Measured properties

Task: give the experimental result for Fe ((111) face, initial heat, low coverage, for H2).
Answer: heat of adsorption 88 kJ/mol

Task: give the experimental result for TiO2 (P42/mnm, (110) face, rutile, molecular physisorption, for N2).
Answer: heat of adsorption 28 kJ/mol

Task: give the experimental result for W ((110) face, dissociative adsorption, for N2).
Answer: heat of adsorption 330 kJ/mol

Task: give the experimental result for Fe (film, initial heat, dissociative chemisorption, for N2, 298 K).
Answer: heat of adsorption 167 kJ/mol

Task: give the experimental result for Mo (polycrystal, low coverage, for H2, 298 K).
Answer: heat of adsorption 170 kJ/mol

Q: What heat of adsorption has been measured for Mo (polycrystal, zero coverage limit, for H2, 298 K)?
A: 170 kJ/mol.

Task: give the experimental result for Ir ((111) face, fcc, initial (maximum) heat, for Xe, 118 K).
Answer: heat of adsorption 31.5 kJ/mol

Q: What heat of adsorption has been measured for Ni ((100) face, initial heat, low coverage, for C2H2, 300 K)?
A: 264 kJ/mol.

Q: What heat of adsorption has been measured for Zr (film, initial heat, polycrystalline evaporated film, for CO)?
A: 632 kJ/mol.

Task: give the experimental result for Mo (dissociative adsorption, for H2).
Answer: heat of adsorption 113 kJ/mol

Q: What heat of adsorption has been measured for Mn (polycrystal, low coverage, for O2, 298 K)?
A: 630 kJ/mol.

Q: What heat of adsorption has been measured for Fe (polycrystal, zero coverage limit, for O2, 298 K)?
A: 570 kJ/mol.

Task: give the experimental result for Pt ((111) face, molecular, initial, for N2).
Answer: heat of adsorption 15.2 kJ/mol

Q: What heat of adsorption has been measured for Rh (initial heat of chemisorption, for C2H4)?
A: 209.1 kJ/mol.

Q: What heat of adsorption has been measured for CsCl (second-law, tracer amounts, for SbCl5)?
A: 39 kJ/mol.

Q: What heat of adsorption has been measured for Pd ((100) face, extrapolated to zero coverage, for CO, 300 K)?
A: 170 kJ/mol.